Measured properties

Q: What activation energy of diffusion has been measured for GaAs (high As pressure, for S)?
A: 2.6 eV.

Task: give the experimental result for GaAs (for Mg, 1013 to 1297 K).
Answer: activation energy of diffusion 2.6 eV

Task: give the experimental result for Si (for Sb).
Answer: activation energy of diffusion 3.87 eV

Task: give the experimental result for AgBr (polycrystal, brominated, with excess Br, pressed tablets, for Br, 523 to 623 K).
Answer: activation energy of diffusion 0.54205 eV

Task: give the experimental result for Nb (for Zr).
Answer: activation energy of diffusion 3.7727 eV

Task: give the experimental result for CoSi2 (film, lattice diffusion, for B).
Answer: activation energy of diffusion 2.1 eV

Q: What activation energy of diffusion has been measured for CsI (up to melting point, for Xe)?
A: 0.98 eV.

Q: What activation energy of diffusion has been measured for ZrC (for Zr)?
A: 7.0163 eV.

Q: What activation energy of diffusion has been measured for Si (amorphous, film, B-implanted, 1e20 B/cm3, for H, 653 to 913 K)?
A: 1.58 eV.

Task: give the experimental result for GaAs (intrinsic carrier density, Ga-rich, from outdiffusion profiles, for Si).
Answer: activation energy of diffusion 5.25 eV

Q: What activation energy of diffusion has been measured for Si (for Na, 1103 to 1473 K)?
A: 0.7 eV.

Task: give the experimental result for AgBr (heavily doped with CdCl2, for Cd, 458 to 633 K).
Answer: activation energy of diffusion 0.55 eV

Task: give the experimental result for Fe (Fm-3m, fcc, for Fe).
Answer: activation energy of diffusion 2.89 eV

Task: give the experimental result for Fe (Fm-3m, γ, fcc, for Fe).
Answer: activation energy of diffusion 2.9488 eV

Q: What activation energy of diffusion has been measured for Si (intrinsic diffusion, for P)?
A: 3.66 eV.

Q: What activation energy of diffusion has been measured for SiO2 (amorphous, film, borosilicate source, for B)?
A: 3.53 eV.

Task: give the experimental result for Si (fast low-temperature diffusion, as-received crystal preheated at 900 C, for O).
Answer: activation energy of diffusion 1.96 eV

Task: give the experimental result for Mg (polycrystal, extruded, high purity, for Mg, 741 to 900 K).
Answer: activation energy of diffusion 1.3877 eV

Q: What activation energy of diffusion has been measured for Si (for Al)?
A: 3.1656 eV.

Q: What activation energy of diffusion has been measured for Mg (hcp, for Mg)?
A: 1.43 eV.

Q: What activation energy of diffusion has been measured for Ag (for H, 661 to 873 K)?
A: 0.326 eV.

Q: What activation energy of diffusion has been measured for GaAs (for Se)?
A: 4.16 eV.

Task: give the experimental result for KCl (saturation diffusion coefficient, for Ce, 773 to 973 K).
Answer: activation energy of diffusion 1.03 eV

Q: What activation energy of diffusion has been measured for Si (for C, 1323 to 1673 K)?
A: 3.2 eV.